compound	refractive index (measured)
PbS (at 619.9 nm)	4.29
(NH4)2Fe3(SO4)4(OH)3(H2O)3 (at 589 nm, clairite, greatest principal value)	1.607
H2O (at 7000 nm, ice, 150 K)	1.25
MnCs2(SO4)2(H2O)6 (at 589 nm, least principal value, 298 K)	1.4946
MgO (Fm-3m, at 589 nm, halite structure)	1.732
ZrO2 (film, at 550 nm, substrate at 30 C)	1.97
Na2Al2Si3O10(H2O)2 (at 589 nm, natrolite, middle principal value)	1.48
CaS2O6(H2O)4 (at 589 nm, in the basal plane, 298 K)	1.5516
Na3Fe(SO4)3(H2O)3 (at 589 nm)	1.558
KNO3 (at 589 nm, niter, greatest principal value)	1.504
K2Ca23Si12O48 (at 589 nm, orthorhombic, greatest principal value)	1.703
Y2O3 (film, at 550 nm, electron beam evaporated, substrate at 250 C, amorphous/crystalline)	1.87
CdF2 (at 5500 nm)	1.53
KH2PO4 (at 532 nm, along c)	1.469
Ag (at 1500 nm)	0.45
CsAl(SeO4)2(H2O)12 (at 589 nm)	1.4865
ZnS (at 5000 nm, cubic)	2.3
ZrO2 (P21/c, at 589 nm, baddeleyite, single value)	2.19
PbTe (Fm-3m, at 1000 nm, rocksalt, 300 K)	6.2
CaF2 (Fm-3m, at 589 nm, fluorite)	1.4353
Al (at 589 nm)	1.36
Na2Sn(OH)6 (at 589 nm, greatest principal value)	1.582
C (diamond)	2.47
HCrO2 (at 589 nm, least principal value)	1.975